Laboratory data

As measured, BaTiO3 (ceramic, poled, free (constant stress), perpendicular to poling axis, in the basal plane, 298 K) is found to have a static permittivity of 1450.

Li2SO4(H2O) (tensor component 11) was studied experimentally, and its static permittivity equals 5.6.